Laboratory data

Te (hexagonal, 300 K) was studied experimentally, and its thermal conductivity equals 0.02 W/(cm K).

As measured, SiC (ceramic, pressureless sintered, density 3.0 g/cm3, 298 K) is found to have a thermal conductivity of 0.43 W/(cm K).

MnO (Verneuil-grown, unannealed, 130 K) was studied experimentally, and its thermal conductivity equals 0.082 W/(cm K).

Ar (solid, 4.2 K) was studied experimentally, and its thermal conductivity equals 0.02 W/(cm K).

As measured, Ni (purity at least 99.9%, 70 K) is found to have a thermal conductivity of 2.2 W/(cm K).

Co0.07Fe2.93O4 (annealed at 1620 K in low-pressure O2, vacancy concentration 8e18 cm-3, 99.55 K) was studied experimentally, and its thermal conductivity equals 0.039 W/(cm K).

As measured, ZnO is found to have a thermal conductivity of 0.6 W/(cm K).

Ag was studied experimentally, and its thermal conductivity equals 4.2 W/(cm K).